[experimental] Ce2Ni1.04Pd0.96Sn (zero field, approximate; second magnetic anomaly near 1.45 K): Néel temperature = 1.2 K
[experimental] Er: Néel temperature = 88 K
[experimental] YBa1.5K0.5(Cu0.95Fe0.05)3O6.1 (tetragonal, first of two magnetic Fe sites in Cu(2) layer): Néel temperature = 415 K
[experimental] La0.5Ca0.5MnO3 (approximate, first-order ferromagnetic to charge-ordered antiferromagnetic on cooling): Néel temperature = 150 K